formula	hyperfine field (experimental) [kOe]
NH4Fe(SO4)2(H2O)12 (for Fe)	584
Ni3(Fe(CN)6)2 (for Fe)	269
CuCr2Te4 (Fd-3m, spinel, dilute I impurity on Te site, from 129mTe decay, for I, 77 K)	48
Fe0.958C0.042 (bct martensite, Fe first-nearest neighbour to C; quenched, with retained austenite, for Fe, 298 K)	265
Fe7C3 (film, site 2 of 3, for Fe, 298 K)	184
Fe2O3 (hematite, Fe3+, in multiphase sample, possibly slightly Nb-doped, for Fe, 298 K)	518.2
CrCl3 (near 0 K, for Cr)	262.87
NiCr2O4 (powder, spinel, tetrahedral A site, for Ni, 4.2 K)	440
Fe3O4 (powder, inverse spinel (magnetite), tetrahedral A site, slightly non-stoichiometric, for Fe, 298 K)	495.2
FeOOH (δ, Fe3+, first of two sites, for Fe, 0 K)	525
Fe0.49Co0.51 (for Co)	297
Fe (dilute implanted 133Xe impurity, site with one vacancy neighbour, for Cs)	130
MnF2 (near 0 K, for F)	40
RbFeF4 (powder, α, for Fe, 80 K)	457
EuRu4P12 (Im-3, powder, filled skutterudite, Eu2+ site, earlier reported value, for Eu)	415
SrRuO3 (distorted perovskite, for Ru, 4.2 K)	352
CoPt (disordered, order parameter S = 0, for Co, 4.2 K)	186
Fe3Se4 (higher-field site of two Fe sites, magnetically ordered, for Fe)	230
Ho2Fe17N2.6 (18f site average, for Fe, 85 K)	320
EuSi2 (for Eu, 4.2 K)	286
KCoF3 (perovskite, at dilute 111mCd impurity nucleus, for Cd)	74.4
Fe3(PO4)2(H2O)8 (field along local x axis, for Fe)	270
La0.6Sr0.4FeO3 (R-3c, rhombohedral, Fe3+ sextet 2, N2-quenched, oxygen vacancy 0.023, for Fe, 130 K)	488.9
(NH4)2FeF5 (β, both Fe sites, extrapolated to 0 K, for Fe)	440
Eu0.4Gd0.6FeO3 (for Fe, 298 K)	502.4
LaFeO3 (perovskite, high-spin Fe3+, for Fe, 77 K)	562
Fe3Si (Fe(I) site, for Fe, 298 K)	305
Ni3Ga (dilute Fe impurity on A (Ga) site, extrapolated to zero Fe concentration, for Fe)	223
Fe2O3 (α (hematite), for Fe)	515
FeF3 (Fd-3m, pyrochlore, for Fe)	523
FeOF (P42/mnm, rutile, extrapolated to 0 K, for Fe)	485
Ni3Fe (ordered, annealed 1 month at 500 C, average field, for Fe)	278.2